compound, source, diffusion coefficient [cm²/s]
"Fe0.96Zn0.04 (Im-3m, α, chemical interdiffusion coefficient, for Zn, 873 K)", measured, 5.1e-15